Q: What linear thermal expansion coefficient has been measured for MgO?
A: 10.98 10⁻⁶/K.